{"formula": "C (diamond, 298 K)", "source": "experimental", "standard entropy [cal/(mol K)]": 0.583}
{"formula": "PbB2O4 (298 K)", "source": "experimental", "standard entropy [cal/(mol K)]": 31.2}
{"formula": "Ge (crystalline, 298 K)", "source": "experimental", "standard entropy [cal/(mol K)]": 7.432}
{"formula": "UO3(H2O) (β, orthorhombic, 298 K)", "source": "experimental", "standard entropy [cal/(mol K)]": 30}
{"formula": "Ce (298 K)", "source": "experimental", "standard entropy [cal/(mol K)]": 16.64}
{"formula": "Co2C (orthorhombic, 298 K)", "source": "experimental", "standard entropy [cal/(mol K)]": 17.8}
{"formula": "NaAlSi2O6 (dehydrated analcite, 298.15 K)", "source": "experimental", "standard entropy [cal/(mol K)]": 41.93}
{"formula": "BeO (α, 298 K)", "source": "experimental", "standard entropy [cal/(mol K)]": 3.29}
{"formula": "CaSO4(H2O)0.5 (β, micro form, 298 K)", "source": "experimental", "standard entropy [cal/(mol K)]": 32.1}
{"formula": "ZnI2 (298 K)", "source": "experimental", "standard entropy [cal/(mol K)]": 38.6}
{"formula": "CaSO4 (298 K)", "source": "experimental", "standard entropy [cal/(mol K)]": 25.6}
{"formula": "Pb2CO4 (basic carbonate PbO.PbCO3, 298 K)", "source": "experimental", "standard entropy [cal/(mol K)]": 48.8}
{"formula": "OsO2 (298 K)", "source": "experimental", "standard entropy [cal/(mol K)]": 12.4}
{"formula": "ZrC0.96 (S(298.15 K) - S(0 K), 298.15 K)", "source": "experimental", "standard entropy [cal/(mol K)]": 7.93}
{"formula": "Ga (298.15 K)", "source": "experimental", "standard entropy [cal/(mol K)]": 9.758}
{"formula": "BN (298 K)", "source": "experimental", "standard entropy [cal/(mol K)]": 3.536}
{"formula": "Sn (β, 298.15 K)", "source": "experimental", "standard entropy [cal/(mol K)]": 12.236}
{"formula": "Ti4O7 (298.15 K)", "source": "experimental", "standard entropy [cal/(mol K)]": 47.5}
{"formula": "SiO2 (α-cristobalite, 298 K)", "source": "experimental", "standard entropy [cal/(mol K)]": 10.35}
{"formula": "Na3Hg2 (298 K)", "source": "experimental", "standard entropy [cal/(mol K)]": 69}
{"formula": "Fe2SiO4 (298 K)", "source": "experimental", "standard entropy [cal/(mol K)]": 35.4}
{"formula": "FeF2 (298 K)", "source": "experimental", "standard entropy [cal/(mol K)]": 20}
{"formula": "Tl (298 K)", "source": "experimental", "standard entropy [cal/(mol K)]": 15.45}
{"formula": "Ti (298 K)", "source": "experimental", "standard entropy [cal/(mol K)]": 7.2}
{"formula": "NiF2 (P42/mnm, rutile, 298 K)", "source": "experimental", "standard entropy [cal/(mol K)]": 17.6}
{"formula": "AuSn (298 K)", "source": "experimental", "standard entropy [cal/(mol K)]": 23.45}
{"formula": "NaCl (298 K)", "source": "experimental", "standard entropy [cal/(mol K)]": 17.3}
{"formula": "KAl(SO4)2(H2O)3 (298 K)", "source": "experimental", "standard entropy [cal/(mol K)]": 75}
{"formula": "U (III, 298 K)", "source": "experimental", "standard entropy [cal/(mol K)]": 12.03}
{"formula": "Na2SiO3 (crystalline, 298 K)", "source": "experimental", "standard entropy [cal/(mol K)]": 27.2}
{"formula": "HgS (cinnabar, 298 K)", "source": "experimental", "standard entropy [cal/(mol K)]": 19.72}
{"formula": "KBr (298 K)", "source": "experimental", "standard entropy [cal/(mol K)]": 22.5}